Laboratory data

Task: give the experimental result for Fe (polycrystal, soft, 293 K).
Answer: Young's modulus 211.7 GPa

Task: give the experimental result for Ru (polycrystal, 293 K).
Answer: Young's modulus 413.7 GPa